Reported measurements

GdFe10Al2 (I4/mmm, ThMn12 type, metastable phase) by measurement -> Curie temperature 500 K
GdCo5 by measurement -> Curie temperature 1008 K
Tb (P63/mmc, hcp, transition from helical antiferromagnet) by measurement -> Curie temperature 222 K
Pd3Fe (Pm-3m, polycrystal, Cu3Au type, atomically ordered) by measurement -> Curie temperature 530.7 K
Pr0.65Sr0.33Ca0.02MnO3 (polycrystal, bulk, slightly oxygen deficient (O about 2.93)) by measurement -> Curie temperature 273 K
GdFe5 by measurement -> Curie temperature 455 K
Mn2.4Ga (tetragonal, high-temperature magnetic transition) by measurement -> Curie temperature 777 K
Tb by measurement -> Curie temperature 224 K
Sm2Fe23B3 (I-43d) by measurement -> Curie temperature 663 K
Ni2Mn1.36In0.64 (polycrystal, L21 austenite, austenite phase) by measurement -> Curie temperature 314 K
PuGa3 (R-3m, trigonal (R-3m)) by measurement -> Curie temperature 21 K
Fe2O3 (listed as ferromagnetic) by measurement -> Curie temperature 893 K
Dy (helical to ferromagnetic transition, zero field) by measurement -> Curie temperature 85 K
La0.7Ca0.3MnO3 (perovskite) by measurement -> Curie temperature 250 K
Mn4N (ferrimagnetic ordering temperature, printed as Neel temperature, approximate) by measurement -> Curie temperature 745 K
Er0.6Ho0.4Co2 (Fd-3m, polycrystal, MgCu2 type, first-order transition) by measurement -> Curie temperature 47.08 K